## In0.11Ga0.89As0.05P0.95 (indirect, from Te donor-bound exciton line plus 30 meV, photoluminescence, 2 K)
Measured results
band gap: 2.31 eV

## ZnTe (direct, mainly room-temperature values)
Measured results
band gap: 2.25 eV

## Ge7SnSb2Te7Se4 (amorphous)
Measured results
band gap: 0.97 eV

## Hg0.715Cd0.285Te (from conduction band to acceptor emission plus acceptor energy, photoluminescence, 18.6 K)
Measured results
band gap: 0.22 eV

## SnSe (B29)
Measured results
band gap: 0.88 eV

## Ag6HgGeSe6 (polycrystal, γ, orthorhombic)
Measured results
band gap: 0.92 eV

## BaO
Measured results
band gap: 3.9 eV

## NaCl (approximate value)
Measured results
band gap: 9.0 eV

## Fe2O3 (n-type electrode)
Measured results
band gap: 2.2 eV

## SrTaO2N (I4/mcm, tetragonal perovskite)
Measured results
band gap: 2.1 eV

## CuIn5Se8 (ordered vacancy compound)
Measured results
band gap: 1.32 eV

## CuInSe2 (chalcopyrite)
Measured results
band gap: 1.04 eV